[lab-measured] Sn (body-centred tetragonal): density = 7.31 g/cm³
[lab-measured] Lu2SiO5 (Ce-doped, 298 K): density = 7.4 g/cm³
[lab-measured] Ba(BrO3)2(H2O) (C2/c, monoclinic): density = 3.95 g/cm³
[lab-measured] BaF2 (printed as specific gravity): density = 4.89 g/cm³
[lab-measured] UN (face-centred cubic, theoretical (X-ray) density): density = 14.32 g/cm³
[lab-measured] MnDy4Se7: density = 6.94 g/cm³
[lab-measured] CeAl4 (tetragonal): density = 4.253 g/cm³
[lab-measured] MnO (Fm-3m, manganosite, from cell volume): density = 5.365 g/cm³